{"formula": "Fe (elastic, 0 K)", "source": "lab-measured", "Debye temperature [K]": 477}
{"formula": "AlSb (F-43m, sphalerite, from Cv at this temperature, calorimetric, 210 K)", "source": "lab-measured", "Debye temperature [K]": 400}
{"formula": "SiC (F-43m, 3C, quoted as acoustic-phonon Debye temperature, approximate)", "source": "lab-measured", "Debye temperature [K]": 1200}
{"formula": "Zn (from measured elastic constants extrapolated from 4.2 K to 0 K, elastic, 0 K)", "source": "lab-measured", "Debye temperature [K]": 328}
{"formula": "Na (fit where Cv is about half the Dulong-Petit value, calorimetric)", "source": "lab-measured", "Debye temperature [K]": 150}
{"formula": "Ti0.65Nb0.35 (approximate composition, about 35 at.% Nb)", "source": "lab-measured", "Debye temperature [K]": 222}
{"formula": "Cu (polycrystal, from polycrystalline elastic constants, isotropic averaging, elastic)", "source": "lab-measured", "Debye temperature [K]": 329}
{"formula": "C (Fd-3m, diamond)", "source": "lab-measured", "Debye temperature [K]": 1860}
{"formula": "Pb (calorimetric)", "source": "lab-measured", "Debye temperature [K]": 108}
{"formula": "Au (high-temperature value, T > theta/5, calorimetric)", "source": "lab-measured", "Debye temperature [K]": 185}
{"formula": "Cr (bcc, mean value)", "source": "lab-measured", "Debye temperature [K]": 460}
{"formula": "Rh (fcc, calorimetric, 298 K)", "source": "lab-measured", "Debye temperature [K]": 350}
{"formula": "V", "source": "lab-measured", "Debye temperature [K]": 390}
{"formula": "CuGe2P3 (F-43m, sphalerite, high-temperature limit, approximate, from heat capacity at 180-550 K, calorimetric)", "source": "lab-measured", "Debye temperature [K]": 710}
{"formula": "Sc", "source": "lab-measured", "Debye temperature [K]": 304.5}
{"formula": "Rb (cubic, elastic, 0 K)", "source": "lab-measured", "Debye temperature [K]": 55.31}